HfSi₂ is metallic, so its band gap is 0 eV.

CePt₃Si is metallic, so its band gap is 0 eV.